For trichromium dicarbide, the band gap is zero. What is the band gap of Y2C2Br2? It has none, as it is a metal.